Reported measurements

MnB2 (P6/mmm, hexagonal, 298.15 K) by measurement -> formation enthalpy -94.1 kJ/mol